Reported measurements

| compound | unit cell, experimental |
|---|---|
| LiCrS2 (P-3m1, ordered NiAs type) | c = 6.02 Å |
| Fe3N (P6322, ε) | a = 4.7 Å, c = 4.38 Å |
| TiS3 (ZrSe3 type) | b = 3.433 Å |
| Co(NH3)6I3 (J2_1 or related cubic structure) | a = 10.91 Å |
| Au2BaSnS4 | a = 6.639 Å, b = 11.06 Å, c = 10.968 Å |
| FeCr2S4 (Fd-3m, spinel) | a = 9.989 Å |
| Mn2Te3O8 (Zn2Te3O8 type, monoclinic) | a = 12.87 Å, b = 5.39 Å, c = 11.88 Å |
| Xe (Fm-3m, fcc) | a = 6.197 Å |
| Ca2Mg5Si8O22(OH)2 (tremolite) | a = 9.833 Å, b = 18.054 Å, c = 5.268 Å |
| NpH3 (hexagonal) | a = 3.771 Å, c = 6.713 Å |
| CuO (monoclinic) | a = 4.68 Å, b = 3.42 Å, c = 5.13 Å |
| (NH4)3ZnCl5 | a = 8.716 Å, b = 9.887 Å, c = 12.625 Å |
| Hg3Se2Br2 (orthorhombic) | b = 9.74 Å |
| TiFeSi2 (orthorhombic) | b = 9.53 Å, c = 8.56 Å |
| Pb3(SeO3)Cl4(H2O) (orlandiite) | b = 8.43 Å |
| Na3Nd(PO4)2 (orthorhombic, Pbc2_1 setting) | a = 15.874 Å, b = 13.952 Å, c = 18.47 Å |
| CuCd2InSe4 (F-43m, sphalerite) | a = 5.93 Å |
| Ca10(PO4)6(OH)2 (hydroxyapatite) | c = 6.875 Å |
| NaNbO3 (perovskite (E2_1), indexed as cubic perovskite type) | a = 3.9 Å |
| LuB22C2N (trigonal) | c = 44.59 Å |
| NaAlSi3O8 (albite, triclinic) | a = 8.135 Å, b = 12.788 Å, c = 7.154 Å |
| NdGaO3 (orthorhombic perovskite-like) | a = 5.431 Å, b = 5.499 Å, c = 7.71 Å |
| SnTe (Fm-3m, B1) | a = 6.298 Å |
| Au0.84In0.16 (P63/mmc, powder, hcp ζ, quenched from 475 °C, 303 K) | a = 2.905 Å, c = 4.788 Å |